The band gap is 2.8 eV for AgF and 2.77 eV for Cs2BiAgCl6.